Laboratory data

Cu (293 K) | measured | linear thermal expansion coefficient 16.42 10⁻⁶/K
Se (hexagonal, along c) | measured | linear thermal expansion coefficient -0.3 10⁻⁶/K
Ce2Mg3(NO3)12(H2O)24 (trigonal, in the basal plane, 80 K) | measured | linear thermal expansion coefficient 11 10⁻⁶/K
Be (298 K) | measured | linear thermal expansion coefficient 10 10⁻⁶/K
Rb (mean value, solid below melting point) | measured | linear thermal expansion coefficient 90 10⁻⁶/K
GaAs (75 K) | measured | linear thermal expansion coefficient 0.9 10⁻⁶/K
VOCl (along b, 78 to 300 K) | measured | linear thermal expansion coefficient 15.7 10⁻⁶/K
CrSi2 (along c, 293 to 873 K) | measured | linear thermal expansion coefficient 7.4 10⁻⁶/K
Mg2SiO4 (forsterite, 298 to 773 K) | measured | linear thermal expansion coefficient 10.31 10⁻⁶/K
NaBrO3 (303 K) | measured | linear thermal expansion coefficient 31.7 10⁻⁶/K
VO2 (monoclinic, low-temperature, tensor component alpha22, along b, 298 to 334 K) | measured | linear thermal expansion coefficient 1.22 10⁻⁶/K
Cu (annealed) | measured | linear thermal expansion coefficient 16.1 10⁻⁶/K
YBa2Cu3O7 (along c, 293 K) | measured | linear thermal expansion coefficient 17.1 10⁻⁶/K
LiAlSiO4 (in the basal plane, 293 K) | measured | linear thermal expansion coefficient 8.2 10⁻⁶/K
CrOBr (FeOCl type, along c, 78 to 300 K) | measured | linear thermal expansion coefficient 8 10⁻⁶/K
SiO2 (amorphous, fused silica, 1073 to 1273 K) | measured | linear thermal expansion coefficient 0.36 10⁻⁶/K